{"formula": "Ti0.9U0.1 (γ, chemical interdiffusion, for Ti-U, 1223 to 1348 K)", "source": "measured", "activation energy of diffusion [kJ/mol]": 141.6}
{"formula": "Au0.2Ni0.8 (polycrystal, for Ni)", "source": "measured", "activation energy of diffusion [kJ/mol]": 206}
{"formula": "Fe0.742Mn0.258 (for Fe, 1263 to 1513 K)", "source": "measured", "activation energy of diffusion [kJ/mol]": 277.6}
{"formula": "In (for In, in the basal plane, 320 to 420 K)", "source": "measured", "activation energy of diffusion [kJ/mol]": 78.2}
{"formula": "Fe (bcc, Arrhenius fit to two measured temperatures, for C, 773 to 1173 K)", "source": "measured", "activation energy of diffusion [kJ/mol]": 80}
{"formula": "Ti (polycrystal, β, high-energy term of two-exponential fit, for Ti, 1171 to 1813 K)", "source": "measured", "activation energy of diffusion [kJ/mol]": 251.2}
{"formula": "NaAlSi3O8 (albite, for Na)", "source": "measured", "activation energy of diffusion [kJ/mol]": 149}
{"formula": "Cr0.27Fe0.73 (polycrystal, for Fe, 1313 to 1673 K)", "source": "measured", "activation energy of diffusion [kJ/mol]": 211}
{"formula": "PbS (Fm-3m, sodium chloride, representative literature value, for Pb)", "source": "measured", "activation energy of diffusion [kJ/mol]": 145}
{"formula": "Pb (Fm-3m, fcc, for Pb, 453 to 602 K)", "source": "measured", "activation energy of diffusion [kJ/mol]": 108}